Values from experiment

- TiSe2 (hexagonal): unit cell (measured) a = 3.54 Å, c = 6.007 Å